Laboratory data

formula, source, effective paramagnetic moment [μB]
"Nd2(SO4)3(H2O)8 (from room-temperature susceptibility, Curie law without Weiss constant, for Nd, 298 K)", measured, 3.51
"Ce2(SO4)3(H2O)8 (from room-temperature susceptibility, Curie law without Weiss constant, for Ce, 298 K)", measured, 2.37
"Cs2V(SO4)2(H2O)6 (Tutton salt, temperature independent, for V)", measured, 3.77
PtF5 (for Pt), measured, 2.05
UIr2Zn20 (for U), measured, 3.55
Ho2O3 (for Ho), measured, 10.4
"La0.7Sr1.3CoO4 (powder, K2NiF4 type, Curie-Weiss fit below 500 K, for Co)", measured, 2.85
"TbRh2Si2 (Curie-Weiss fit 150-300 K, for Tb, along a)", measured, 10.5
EuCd2 (for Eu), measured, 7.95
"Cr(NH3)5Cl2 (for Cr, 295 K)", measured, 4.77
"Cu(ReO4)2 (approximate, above about 30 K, for Cu)", measured, 1.9
"UGa2 (hexagonal, simple Curie-Weiss fit, for U, along c)", measured, 3.55
"(NH4)2Co(SO4)2(H2O)6 (average of principal values, for Co, 296 K)", measured, 4.87
TbNi2P2 (for Tb), measured, 9.61
ErAu2 (for Er), measured, 9.45
"Fe4(Fe(CN)6)3(H2O)14.5 (per Fe outside the cyanide complex, for Fe)", measured, 5.6